Reported measurements

Experiments find that ZrO2 (cubic, stabilised) has a melting point of 2720 °C. Experiments find that Rb2O2 (cubic) has a melting point of 570 °C. Experiments find that LiCl (NaCl type) has a melting point of 610 °C. Experiments find that P2O5 (orthorhombic) has a melting point of 563 °C. Experiment gives Sn2SbS2I3 (congruent) a melting point of 400 °C. Experiments find that Ag (99.99% pure silver) has a melting point of 960 °C. Experiments find that CrO3 (orthorhombic) has a melting point of 196 °C. Experiment gives TiNb2O7 a melting point of 1490 °C. Experiment gives Ru (hcp) a melting point of 2350 °C. Experiment gives CaTiO3 (β) a melting point of 1970 °C. Experiments find that CaZrO3 has a melting point of 2400 °C. Experiments find that HSO3F has a melting point of -87 °C. Experiment gives La(NO3)3(H2O)6 a melting point of 70 °C. Experiments find that Cs2LiLaBr6 (Fm-3m, cubic elpasolite, doped with 5 mol% Ce3+) has a melting point of 488 °C. Experiment gives LiPO3 (congruent) a melting point of 665 °C. Experiment gives Pb8P2O13 a melting point of 860 °C.